Reported measurements

[experimental] CeS2: density = 5.02 g/cm³